formula, source, core-level binding energy [eV]
"LiMn2O4 (Fd-3m, powder, cubic spinel, Mn 2p3/2, Mn3+ component from peak fitting, for Mn)", experimental, 641.33
"Ce (3d3/2, for Ce)", experimental, 900
"KCl (2p3/2, C 1s = 285.0 eV reference, for K)", experimental, 293.2
"In (4d3/2, for In)", experimental, 17.64
"AlN (film, 1s, for N)", experimental, 396.6
"AuAl2 (4f7/2, for Au)", experimental, 84.6
"TiO2 (film, Ti 2p3/2, Ti4+ component fitted in mixed-oxide micro-arc oxidation coating, for Ti)", experimental, 459
"LiNi0.45Co0.15Mn0.4O2 (R-3m, 2p3/2, Co3+, for Co)", experimental, 780
"LiOH (film, 1s, component of mixed surface layer on Li, LiFSI electrolyte, for O)", experimental, 532.4
"Tl2CaBa2Cu2O8 (ceramic, 4f7/2, C1s at 285.0 eV, sample about 80% this phase, for Tl)", experimental, 117.8
"Cu0.1Pd0.9 (3s1/2, for Cu)", experimental, 121.8
"Eu (4d5/2, for Eu)", experimental, 127.7
"LiNi0.5Mn0.5O2 (layered, 2p3/2, Mn4+, for Mn)", experimental, 642
"FeO (film, Fe 2p, component in sputtered passive film, for Fe)", experimental, 710
"Mo0.8Re0.2S2 (2p3/2, S unconnected to any Re atom, for S)", experimental, 162.3
"SiO2 (1s, referenced to adventitious C 1s at 284.9 eV, for O)", experimental, 532.9
"Y2O3 (Y 4p, for Y)", experimental, 25
"SiO2 (1s, referenced to C 1s at 285.0 eV, for O)", experimental, 533.1
"Cd (4d3/2, for Cd)", experimental, 11.5
"Ge (3p3/2, from valence band top, for Ge)", experimental, 120.8
"SN (2p3/2, polymeric (SN)x, for S)", experimental, 163.5
"Mo2O5 (3d5/2, approximate, referenced to C 1s = 284.6 eV, for Mo)", experimental, 231.7
"WO3 (film, monoclinic, 4f7/2, nanoneedle film, annealed, for W)", experimental, 35.65
"Pt0.6Au0.4 (4f5/2, for Au)", experimental, 87.2
"Yb2O3 (film, 4d multiplet, 2nd of 5 peaks, surface oxide on Yb metal, for Yb)", experimental, 190.3
"NaF (1s, C 1s = 285.0 eV reference, for F)", experimental, 684.8
"CuFeS2 (chalcopyrite, S 2p, bulk sulfide component, acid-leached slab surface, for S)", experimental, 161.1
"Na (2s, for Na)", experimental, 63.6
"In (3d3/2, for In)", experimental, 451.6
"Cs2SnI6 (Fm-3m, film, 3d5/2, solution-processed, approximate, for Sn)", experimental, 488
"ThO2 (4f7/2, for Th)", experimental, 334.6
"Pd (3d5/2, for Pd)", experimental, 335.5